compound	Debye temperature (lab-measured) [K]
Re (hex, low-temperature value)	416
TaC0.95 (Fm-3m, B1 (NaCl type), calorimetric)	489